- Tb (hP4, to hR24): transition pressure (lab-measured) 30 GPa
- CdGa2Se4 (I-4, powder, defect chalcopyrite, to disordered rock-salt structure, 298 K): transition pressure (lab-measured) 21 GPa
- Sb (rhombohedral, onset, to undetermined non-simple-cubic structure, approximate, 593 K): transition pressure (lab-measured) 6 GPa
- Bi (Bi VIII, to Bi IX, 200 K): transition pressure (lab-measured) 12.5 GPa
- FeS (P-62c, troilite, to orthorhombic MnP-type (Pnma), 298 K): transition pressure (lab-measured) 3 GPa
- Ba (Im-3m, cI2, W type (bcc), to hP2, Mg type (hcp), 298 K): transition pressure (lab-measured) 5.5 GPa
- CO2 (molecular, to nonmolecular polymeric amorphous state, on compression, 298 K): transition pressure (lab-measured) 65 GPa
- Cs (Im-3m, bcc (Cs-I), to cF4-Cu type (Cs-II), 298 K): transition pressure (lab-measured) 2.3 GPa
- AgI (between modifications I and II, 369.3 K): transition pressure (lab-measured) 0.2942 GPa
- KCN (II, to IV, 293 K): transition pressure (lab-measured) 1.97 GPa
- EuCo2P2 (I4/mmm, ThCr2Si2 type, to collapsed ThCr2Si2-type structure): transition pressure (lab-measured) 3.1 GPa
- SbBr3 (II, to phase III, 348 K): transition pressure (lab-measured) 0.6575 GPa
- Ca (bcc, to simple cubic): transition pressure (lab-measured) 32 GPa
- YbO (Fm-3m, NaCl type, isostructural transition with valence change II to III): transition pressure (lab-measured) 8 GPa
- Al (P63/mmc, hcp, to bcc, dynamic compression, T approximate, 1000 K): transition pressure (lab-measured) 321 GPa
- Ba (Im-3m, Ba-I, bcc, to Ba-II, hcp): transition pressure (lab-measured) 5.5 GPa
- P (black, orthorhombic, to arsenic-type structure, onset; phases coexist to about 6.5 GPa): transition pressure (lab-measured) 4 GPa
- GaSb (F-43m, zincblende, to metallic GaSb-II (beta-tin type)): transition pressure (lab-measured) 7.65 GPa
- FeS (Pnma, MnP type, to monoclinic FeS III, 298 K): transition pressure (lab-measured) 6.7 GPa
- GaPO4 (powder, II (high-pressure, from low-cristobalite), to high-pressure phase III, approximate, no pressure medium): transition pressure (lab-measured) 7 GPa
- Nd (hP3-Nd, to mC4, 298 K): transition pressure (lab-measured) 75 GPa
- NaCl: transition pressure (lab-measured) 31 GPa
- Sc (Sc-III, to Sc-IV, structure unknown, 298 K): transition pressure (lab-measured) 140 GPa
- K2Zn(SO4)2 (438 K): transition pressure (lab-measured) 0.09807 GPa